When In2O3 (Ia-3, bixbyite, In2 site, shortest of three distances, for In-O) is measured, the bond length is 2.13 Å.
When Gd36Fe64 (amorphous, sputtered, for Gd-Fe) is measured, the bond length is 3.04 Å.
Researchers measured Al2SiO5 (P-1, kyanite, average over third Al site, for Al-O) and found that its bond length is 1.919 Å.
Researchers measured AuBr (zigzag chain structure, for Au-Br) and found that its bond length is 2.42 Å.
When NaInO2 (R-3m, α-NaFeO2 type, for Na-O) is measured, the bond length is 2.48 Å.
Researchers measured Fe2.25Si0.75O4 (Fd-3m, spinel, tetrahedral site, mixed Fe/Si average, for Si-O) and found that its bond length is 1.722 Å.
When Ga4GeO8 (C2/m, α, shortest in GaO4 tetrahedron, for Ga-O) is measured, the bond length is 1.81 Å.
Researchers measured Ag3BO3 (R32, for Ag-O) and found that its bond length is 2.125 Å.
Researchers measured BeO (P63mc, wurtzite, one of two inequivalent bonds, for Be-O) and found that its bond length is 1.659 Å.
Researchers measured Ag2Te (Fm-3m, anti-fluorite, for Ag-Te) and found that its bond length is 2.846 Å.
When (TaSe4)2I (I422, all Ta-Ta chain distances equivalent, for Ta-Ta, along c) is measured, the bond length is 3.206 Å.
Researchers measured Er (P63/mmc, A3 (hcp), shorter of two near-neighbour distances, for Er-Er, 298 K) and found that its bond length is 3.468 Å.